ZnO (film, sputtered layer in solar cell, quantum efficiency spectrum) | measured | optical gap 3.3 eV
Si (amorphous, film, hydrogenated a-Si:H, PECVD at 250 mTorr, Tauc plot) | measured | optical gap 1.78 eV
Pb0.95Sn0.05Se0.80Te0.20 (film, absorption edge, LPE layer on (100) BaF2, FTIR absorption, 298 K) | measured | optical gap 0.2 eV
In2Te3 (β, 300 K) | measured | optical gap 1.04 eV
ZnO (P63mc, film, wurtzite, direct, doped 1 at.% Ta, sputtered at 275 C, optical absorption) | measured | optical gap 3.31 eV
BiOCl (powder, indirect, UV-Vis diffuse reflectance Tauc) | measured | optical gap 3.16 eV
Na0.44Bi0.44Ba0.12TiO3 (ceramic, UV-visible) | measured | optical gap 3.14 eV
SmS (Fm-3m, NaCl structure, approximate) | measured | optical gap 0.2 eV
MgO | measured | optical gap 7.16 eV
BiSCl (light polarised E perpendicular to c, in the basal plane) | measured | optical gap 1.93 eV
Ge0.25Se0.75 (amorphous) | measured | optical gap 2.07 eV
V2O5 (E parallel to c, along c) | measured | optical gap 2.34 eV